Task: give the experimental result for HgTe (Γ6-Γ8 separation, 300 K).
Answer: gap (negative if inverted) -122 meV